Laboratory data

## Se (amorphous, above the glass transition, 331 K)
Experimental results
microindentation hardness: 11 kgf/mm²